Measured properties

formula	reflectance (lab-measured) [%]
Si (at 532 nm, 20 degree incidence, low fluence, 298 K)	37
PbMnTeO6 (at 546 nm, kuranakhite)	24
Cd (at 9380 nm)	98.4
U(MoO4)2 (at 589 nm, sedovite)	11.8
Ag4Pd3Te4 (at 580 nm, sopcheite, R1 of anisotropic polished section)	43.7
Pb5Sb4S11 (at 1000 nm, boulangerite, mean over grains, unpolarised light, natural mineral)	32.5
Pb9Sb22S42 (P63, at 700 nm, zinkenite, R1, lower of anisotropic pair)	32.4
Pt (at 589 nm, bulk)	70.1
Mn (at 589 nm)	64
FeS2 (Pa-3, at 540 nm, pyrite, natural, pyrite III, Co and Ni impurities)	57.2
Al (at 1550 nm)	97
MnFe2O4 (Fd-3m, jacobsite, orange light, polished section, natural mineral)	17